{"formula": "Tl2Ba2CaCu2O8 (2212, nominal composition)", "source": "experimental", "superconducting temperature [K]": 100}
{"formula": "ZnNNi3 (cubic anti-perovskite, approximate)", "source": "experimental", "superconducting temperature [K]": 3}
{"formula": "Sn (tetragonal)", "source": "experimental", "superconducting temperature [K]": 3.69}
{"formula": "PdH (approximate, H/Pd about 1)", "source": "experimental", "superconducting temperature [K]": 9}
{"formula": "BiPt (P63/mmc, B8_1)", "source": "experimental", "superconducting temperature [K]": 1.21}
{"formula": "Mo3Si", "source": "experimental", "superconducting temperature [K]": 1.4}
{"formula": "LuPd2Sn (Fm-3m, BiF3 type)", "source": "experimental", "superconducting temperature [K]": 3.11}
{"formula": "Al (bulk, at one atmosphere)", "source": "experimental", "superconducting temperature [K]": 1.18}
{"formula": "Ta0.335Sc0.111Mo0.224Hf0.11Zr0.11Ti0.11 (Im-3m, bcc)", "source": "experimental", "superconducting temperature [K]": 2.9}
{"formula": "YBa2Cu3O7 (ceramic, orthorhombic 123, zero resistance; oxygen content 7-delta)", "source": "experimental", "superconducting temperature [K]": 90}
{"formula": "Zr3Rh (amorphous)", "source": "experimental", "superconducting temperature [K]": 4.5}
{"formula": "SrTiO3 (1.5e+20 carriers per cm³, Nb-doped, maximum Tc, approximate)", "source": "experimental", "superconducting temperature [K]": 0.7}
{"formula": "YRh4B4 (P42/nmc, CeCo4B4 type)", "source": "experimental", "superconducting temperature [K]": 11.9}
{"formula": "CeIr5", "source": "experimental", "superconducting temperature [K]": 1.82}
{"formula": "Nb (film, thin film)", "source": "experimental", "superconducting temperature [K]": 10.1}
{"formula": "Ir (fixed-point device reference value)", "source": "experimental", "superconducting temperature [K]": 0.098}
{"formula": "NbN0.976 (Fm-3m, polycrystal, delta, B1 (rock-salt), sintered from powder, transition width 1.5 K)", "source": "experimental", "superconducting temperature [K]": 13.2}
{"formula": "SmO0.9F0.1FeAs", "source": "experimental", "superconducting temperature [K]": 52}
{"formula": "Ti0.9Rh0.1 (cubic)", "source": "experimental", "superconducting temperature [K]": 4}
{"formula": "HgBa2CuO4 (Hg-1201, optimally doped)", "source": "experimental", "superconducting temperature [K]": 96}
{"formula": "Sn1.2Mo6S8 (Chevrel phase)", "source": "experimental", "superconducting temperature [K]": 10.4}
{"formula": "TlBa2Ca3Cu4O11 (Tl-1234, slightly Ca-deficient, Ca 2.96 per formula unit)", "source": "experimental", "superconducting temperature [K]": 114}
{"formula": "Tl2Ba2Ca2Cu3O10 (zero-resistance value)", "source": "experimental", "superconducting temperature [K]": 125}
{"formula": "Nb0.85Zr0.15N0.93", "source": "experimental", "superconducting temperature [K]": 13.8}